Experimental results

When Ni (fcc, along [111]) is measured, the saturation magnetostriction is -25 10⁻⁶.
When Y3Fe4.8Ga0.2O12 (along [100], 77 K) is measured, the saturation magnetostriction is -1 10⁻⁶.
When Fe (Im-3m, polycrystal, bcc (α), 298 K) is measured, the saturation magnetostriction is -7 10⁻⁶.
Researchers measured CoFe and found that its saturation magnetostriction is 72.5 10⁻⁶.
Researchers measured Fe2.44Ti0.56O4 (along [111], 290 K) and found that its saturation magnetostriction is 92 10⁻⁶.
When Fe0.710Ni0.290 (polycrystal, at 1050 Oe) is measured, the saturation magnetostriction is 10 10⁻⁶.
Researchers measured Fe0.229Ni0.771 (quenched, disordered, along [100], 298 K) and found that its saturation magnetostriction is 9.9 10⁻⁶.
When YFe2 (Laves, 298 K) is measured, the saturation magnetostriction is 1.7 10⁻⁶.
Researchers measured Fe2.44Ti0.56O4 (titanomagnetite, spinel, along [100], 298 K) and found that its saturation magnetostriction is 170 10⁻⁶.
When Ni (along [100]) is measured, the saturation magnetostriction is -58.3 10⁻⁶.
Researchers measured Ni (polycrystal, annealed, 99.9% Ni) and found that its saturation magnetostriction is -33 10⁻⁶.
When Ni97.5Co0.5Mo1.85 (polycrystal, 290 K) is measured, the saturation magnetostriction is -22.5 10⁻⁶.